- Zr (P63/mmc, alpha, hcp): thermal conductivity (measured) 21.1 W/(m K)